Reported measurements

- FeO (iron-deficient, 52.5 at% O, for Fe, 973 to 1373 K): diffusion prefactor D0 (measured) 0.014 cm²/s
- Fe0.79Cr0.21 (for Fe, 1333 to 1523 K): diffusion prefactor D0 (measured) 0.32 cm²/s
- Nb (bcc, self-diffusion, for Nb): diffusion prefactor D0 (measured) 1.3 cm²/s
- Tl (polycrystal, beta, for Ag, 503 to 583 K): diffusion prefactor D0 (measured) 0.042 cm²/s